As measured, TlOH (monoclinic) is found to have a monoclinic angle β of 91.65 °.
As measured, Pb4CuSO4(OH)8 (elyite) is found to have a monoclinic angle β of 100.5 °.